As measured, C (Fd-3m, diamond, natural diamond, 293 K) is found to have a thermal conductivity of 2000 W/(m K).
Cu (473 K) was studied experimentally, and its thermal conductivity equals 374 W/(m K).
BN (hexagonal, bilayer flake, not bulk, in the basal plane) was studied experimentally, and its thermal conductivity equals 484 W/(m K).
PbTe (total, minimum over the measured temperature range (about 300-873 K)) was studied experimentally, and its thermal conductivity equals 1.4 W/(m K).
UO2 (373 K) was studied experimentally, and its thermal conductivity equals 10 W/(m K).
As measured, Sn (473 K) is found to have a thermal conductivity of 57 W/(m K).
As measured, ZrSiO4 (zircon, 0% porosity, 1073 K) is found to have a thermal conductivity of 4.2 W/(m K).
AlN (P63mc, ceramic, wurtzite, 298 K) was studied experimentally, and its thermal conductivity equals 185 W/(m K).